formula	density (measured) [g/cm³]
Mg3Sb2 (hexagonal, 298 K)	4.088
Ca10(PO4)6CO3(H2O) (P63/m, carbonate-apatite, X-ray density, 298 K)	3.281
GaN (296 K)	6.076
Ca3B6O6(OH)12(H2O)2 (nifontovite)	2.36
Zn (commercial purity, 298 K)	7.14
ZnS (Cleartran grade, 298 K)	4.09
Hg2I2 (tetragonal, 298 K)	7.7
ZnAl2(SO4)4(H2O)22 (P21/c, dietrichite, from unit cell)	1.86
Fe2SiO4 (Pnma, fayalite, pure synthetic)	4.392
TeO2 (tetragonal, X-ray density, 298 K)	6.018
TlPbI3 (perovskite-like)	6.6
ZnCO3 (hexagonal, 293 K)	4.4
Ca2MgSi2O7 (akermanite, given as relative density)	2.95
SnI4	4.5
MgSe (cubic)	4.2
Si (high purity, 300 K)	2.33
Cu0.854Zn0.146 (15 wt% Zn)	8.75
MgO (given as specific gravity)	3.58
TeF6 (solidified gas, 82 K)	4.006
HgGa2Se4 (I-4)	6.185
Th(SO4)2(H2O)8 (monoclinic)	2.8
Rb (printed as specific gravity)	1.52
Tc (P63/mmc, hcp)	11.47
Na3UF7 (I4/mmm, tetragonal)	4.49